Measured properties

- CsI (cubic, 298 K): elastic constant C12 (measured) 6.61 GPa
- Ca5(PO4)3F (fluoroapatite): elastic constant C12 (measured) 48.8 GPa
- NaBr (240 K): elastic constant C12 (measured) 9.95 GPa
- ZrSiO4 (zircon, nonmetamict, 298 K): elastic constant C12 (measured) 69.7 GPa